## LaNi3.5Al1.5H3.77 (for H)
Measured results
activation energy of diffusion: 510 meV

## LaNi4BH1.4 (from proton NMR jump rates, T1rho above minimum, for H)
Measured results
activation energy of diffusion: 400 meV

## LaNi5H6 (for H)
Measured results
activation energy of diffusion: 275 meV

## LaNi4BH1.4 (for H)
Measured results
activation energy of diffusion: 400 meV